[measured] LaBr3 (298 K): formation enthalpy = -208 kcal/mol
[measured] K2CrO4 (298 K): formation enthalpy = -331.2 kcal/mol
[measured] Ni(CNO)2 (cyanate, 298 K): formation enthalpy = -54.4 kcal/mol
[measured] Pu2O3 (hexagonal, integrated partial molar heats, corrected to 298 K, 298 K): formation enthalpy = -402.7 kcal/mol
[measured] NbCo2 (298 K): formation enthalpy = -13.7 kcal/mol
[measured] Gd(BrO3)3(H2O)9 (298 K): formation enthalpy = -854.8 kcal/mol
[measured] PbS (298 K): formation enthalpy = -22.38 kcal/mol
[measured] P (relative to solid P4): formation enthalpy = -4.2 kcal/mol
[measured] ThCl4: formation enthalpy = -300.2 kcal/mol
[measured] CdSiO3 (298 K): formation enthalpy = -271.06 kcal/mol
[measured] Ni2P (298 K): formation enthalpy = -44 kcal/mol
[measured] CrB2: formation enthalpy = -31 kcal/mol
[measured] Mo2B (I4/mcm, C16, tetragonal): formation enthalpy = -25.5 kcal/mol
[measured] CaB4O7 (amorphous): formation enthalpy = -790.48 kcal/mol
[measured] SrO (Fm-3m, rock salt): formation enthalpy = -141.2 kcal/mol
[measured] InAsO4 (298 K): formation enthalpy = -233.8 kcal/mol